{"formula": "Na (Im-3m, bcc, drift)", "source": "lab-measured", "electron mobility [cm²/(V s)]": 53}
{"formula": "Te (298 K)", "source": "lab-measured", "electron mobility [cm²/(V s)]": 1180}
{"formula": "In2O3 (film, Ga-doped, sol-gel, Hall)", "source": "lab-measured", "electron mobility [cm²/(V s)]": 1.4}
{"formula": "TiO2 (P42/mnm, rutile, n-type, reduced or Nb-doped, approximate, along a, Hall, 300 K)", "source": "lab-measured", "electron mobility [cm²/(V s)]": 0.2}
{"formula": "Bi2Te3 (film, 1e+20 carriers per cm³, n-type, (001)-oriented layered PLD film, 298 K)", "source": "lab-measured", "electron mobility [cm²/(V s)]": 90.6}
{"formula": "Ga2O3 (film, 1.6e+20 carriers per cm³, β, Si-doped, homoepitaxial PLD film on (010) substrate, Hall)", "source": "lab-measured", "electron mobility [cm²/(V s)]": 32.9}
{"formula": "PbS (drift, 300 K)", "source": "lab-measured", "electron mobility [cm²/(V s)]": 400}
{"formula": "SnS2 (n-type, vapor transport, annealed 500 C in <1 atm sulfur, 298 K)", "source": "lab-measured", "electron mobility [cm²/(V s)]": 46}
{"formula": "PbS (n-type, 300 K)", "source": "lab-measured", "electron mobility [cm²/(V s)]": 620}
{"formula": "TlBr (cubic)", "source": "lab-measured", "electron mobility [cm²/(V s)]": 30}
{"formula": "CdTe (298 K)", "source": "lab-measured", "electron mobility [cm²/(V s)]": 1200}
{"formula": "InN (film, 5e+18 carriers per cm³, n-type, d.c. sputtered, Hall)", "source": "lab-measured", "electron mobility [cm²/(V s)]": 20}
{"formula": "InN (film, 4e+17 carriers per cm³, In-polar MBE epilayer, (102) XRD FWHM 950 arcsec, Hall)", "source": "lab-measured", "electron mobility [cm²/(V s)]": 2150}
{"formula": "InAs (film, 3e+16 carriers per cm³, n-type, MBE-grown on GaAs, highest reported, 300 K)", "source": "lab-measured", "electron mobility [cm²/(V s)]": 22000}
{"formula": "In2O3 (film, 6.5e+20 carriers per cm³, Sn-doped, 5 wt% SnO2 target, on polycarbonate)", "source": "lab-measured", "electron mobility [cm²/(V s)]": 38}
{"formula": "GaN (film, 1.4e+18 carriers per cm³, undoped, MBE-grown under atomic hydrogen, Hall)", "source": "lab-measured", "electron mobility [cm²/(V s)]": 232}
{"formula": "AlN", "source": "lab-measured", "electron mobility [cm²/(V s)]": 425}
{"formula": "Ce0.1Co4Sb12 (1.9e+20 carriers per cm³, skutterudite, nominal composition, measured void occupancy 4.7%)", "source": "lab-measured", "electron mobility [cm²/(V s)]": 14.9}
{"formula": "C36K (average carrier mobility, donor graphite intercalation compound, in the basal plane, 77 K)", "source": "lab-measured", "electron mobility [cm²/(V s)]": 2500}
{"formula": "Ag (Hall mobility, conductivity times Hall coefficient, Hall)", "source": "lab-measured", "electron mobility [cm²/(V s)]": 57}
{"formula": "Ge (guide value, pure material, 300 K)", "source": "lab-measured", "electron mobility [cm²/(V s)]": 3900}
{"formula": "SnO2 (undoped)", "source": "lab-measured", "electron mobility [cm²/(V s)]": 260}
{"formula": "In2O3 (film, 1.2e+20 carriers per cm³, undoped, degenerate n-type, 340 nm film)", "source": "lab-measured", "electron mobility [cm²/(V s)]": 50}
{"formula": "Sn (Fd-3m, α, 77 K)", "source": "lab-measured", "electron mobility [cm²/(V s)]": 144000}
{"formula": "Ga0.47In0.53As (film, 2.6e+15 carriers per cm³, vapour-phase epitaxy, 77 K)", "source": "lab-measured", "electron mobility [cm²/(V s)]": 33600}
{"formula": "Pb0.78Sn0.22Te (9e+19 carriers per cm³, n-type, Bi-doped, 5 mole % in mixture, Hall, 77 K)", "source": "lab-measured", "electron mobility [cm²/(V s)]": 100}
{"formula": "Ga2O3 (C2/m, film, β, unintentionally doped, MOCVD-grown, peak mobility, Hall, 75 K)", "source": "lab-measured", "electron mobility [cm²/(V s)]": 1350}
{"formula": "GaSb (cubic, 300 K)", "source": "lab-measured", "electron mobility [cm²/(V s)]": 5000}
{"formula": "GaAs (nearly pure, intrinsic, 300 K)", "source": "lab-measured", "electron mobility [cm²/(V s)]": 8500}
{"formula": "Ge (n-type, Sb-doped, 297 K Hall coefficient -624 cm3/C, Hall, 297 K)", "source": "lab-measured", "electron mobility [cm²/(V s)]": 3170}
{"formula": "In2O3 (film, 1.8e+20 carriers per cm³, H-doped, ALD at 100 C, crystallised by post-annealing at 150-200 C)", "source": "lab-measured", "electron mobility [cm²/(V s)]": 138}
{"formula": "Al0.21Ga0.79As (film, 1e+16 carriers per cm³, MBE, Si-doped, grown at 780 C, V/III 3.8, Hall, 298 K)", "source": "lab-measured", "electron mobility [cm²/(V s)]": 3010}